Experimental results

| composition | standard entropy [J/(mol K)], lab-measured |
|---|---|
| GaCl3 (298 K) | 142.3 |
| SmCl3(H2O)6 (298 K) | 414 |
| CeS (cubic, 298 K) | 78.2 |
| SrSeO3 (derived from Gibbs energy and enthalpy, 298.15 K) | 104.66 |
| KMg3AlSi3O10F2 (fluorphlogopite, ordered, 298.15 K) | 317.6 |
| Zn(OH)2 (β) | 81.169 |
| BiOCl (tetragonal, 298 K) | 102.5 |
| CaSiO3 (298 K) | 82 |